formula, source, transverse speed of sound [km/s]
"Fe2SiO4 (Fd-3m, polycrystal, spinel)", lab-measured, 4.1
"Fe0.7Ni0.3 (polycrystal, fcc, austenitic, 30% Ni, 298 K)", lab-measured, 2.69